Measured properties

Experiments find that Mn1.95Cr0.05Sb (tetragonal, K1, 298 K) has a magnetic anisotropy constant of 0.076 MJ/m³.
Experiments find that BaMnZnFe16O27 (W-type hexaferrite, 300 K) has a magnetic anisotropy constant of 0.19 MJ/m³.
Experiments find that Co0.01Fe2.99O4 (K1, 130 K) has a magnetic anisotropy constant of 0.069 MJ/m³.
Experiments find that Co (hexagonal compact, K1, 298 K) has a magnetic anisotropy constant of 0.41 MJ/m³.
Experiments find that Ni0.3Zn0.45Fe2.25O4 (298 K) has a magnetic anisotropy constant of -0.0017 MJ/m³.
Experiment gives FePt (P4/mmm, L1_0, K1) a magnetic anisotropy constant of 7 MJ/m³.
Experiments find that Co5Gd (298 K) has a magnetic anisotropy constant of 4.6 MJ/m³.
Experiments find that Ni0.8Fe0.2 (Fm-3m, fcc, nominal Fe-80%Ni, not quenched; ten times smaller after quenching, 300 K) has a magnetic anisotropy constant of -0.002 MJ/m³.
Experiments find that Y2Fe14B (K1, 293 K) has a magnetic anisotropy constant of 1.1 MJ/m³.
Experiment gives Mn2Ga (298 K) a magnetic anisotropy constant of 2.4 MJ/m³.
Experiment gives Ni46.7Mn24.5Ga23.8Fe3.2Cu1.8 (polycrystal, martensite, effective anisotropy of textured polycrystal, below single-crystal value, 10 K) a magnetic anisotropy constant of 0.24 MJ/m³.
Experiments find that Y3Fe5O12 (Ia-3d, garnet, K1, 295 K) has a magnetic anisotropy constant of -0.0006 MJ/m³.